Experimental results

formula	thermal conductivity (measured) [W/(m K)]
BeO (ceramic, substrate ceramic)	290